Reported measurements

## C (monolayer, graphene, epitaxial on 6H-SiC(0001) with buffer layer, sheet density 8e12 cm-2, approximate, Hall, 298 K)
Measured results
electron mobility: 700 cm²/(V s)

## ZnO (film, 1e+18 carriers per cm³, n-type, unintentionally doped, as-grown MBE film on a-plane sapphire, approximate, Hall, 298 K)
Measured results
electron mobility: 30 cm²/(V s)

## GaP0.9As0.1 (4e+17 carriers per cm³, 300 K)
Measured results
electron mobility: 100 cm²/(V s)

## Hg0.7Cd0.3Te (film, 3.6e+14 carriers per cm³, n-type, Hg-annealed at 260 C, Hall, 77 K)
Measured results
electron mobility: 26000 cm²/(V s)

## SiC (P63mc, film, 1e+14 carriers per cm³, 4H, high-purity n-type epitaxial layer, 298 K)
Measured results
electron mobility: 981 cm²/(V s)

## ZnO (film, 5e+20 carriers per cm³, Al-doped, spatial ALD film grown at 200 C)
Measured results
electron mobility: 6 cm²/(V s)

## Cd2SnO4 (film, 2e+21 carriers per cm³, sputtered, substrate 500-600 C, Hall)
Measured results
electron mobility: 30 cm²/(V s)

## Ag2S (α, monoclinic)
Measured results
electron mobility: 63 cm²/(V s)

## GaAs (F-43m, zincblende, donor density about 1e17 cm-3, 300 K)
Measured results
electron mobility: 4800 cm²/(V s)

## ZnO (bulk, approximate value, Hall)
Measured results
electron mobility: 230 cm²/(V s)

## AlSb (impurity-free, nondegenerate, Hall, 300 K)
Measured results
electron mobility: 200 cm²/(V s)

## ZnO (film, 9.8e+20 carriers per cm³, Ga-doped, 8.07 at.% Ga, pulsed laser deposited, 500 nm thick, Hall)
Measured results
electron mobility: 22.5 cm²/(V s)

## Si (n-type, donor density below 1e14 cm-3, 200 K)
Measured results
electron mobility: 3743 cm²/(V s)

## LiNbO3 (reduced non-stoichiometric crystal, small-polaron hopping, along c, Hall, 500 K)
Measured results
electron mobility: 0.016 cm²/(V s)

## Zn0.22Cd0.78S (P63mc, wurtzite, approximate value, limited by extra scattering, Hall, 298 K)
Measured results
electron mobility: 6 cm²/(V s)

## Pb0.78Sn0.22Te (film, 6.7e+14 carriers per cm³, n-type, In-doped epitaxial layer, Hall, 77 K)
Measured results
electron mobility: 4500 cm²/(V s)